formula & method & linear thermal expansion coefficient [10⁻⁶/K] \\
\hline
Ti3AlC2 & experiment & 9 \\
Pt (273 to 373 K) & experiment & 8.8 \\
BP (300 K) & experiment & 3.6 \\
ZrO2 (tetragonal) & experiment & 13 \\
VOCl (FeOCl type, along b, 78 to 300 K) & experiment & 16 \\
Te (along a, 293 K) & experiment & 28 \\
Bi (mean over crystal directions, 273 to 373 K) & experiment & 13 \\
Ni (high-temperature fuel cell context) & experiment & 18 \\
Si3N4 (hexagonal, 293 to 1273 K) & experiment & 2.5 \\
CaMgSi2O6 (diopside, along b, 297 to 1273 K) & experiment & 20 \\
LiH (Fm-3m, NaCl type, 7Li isotope, 413 to 513 K) & experiment & 53 \\
AgBr (Fm-3m, 300 K) & experiment & 34 \\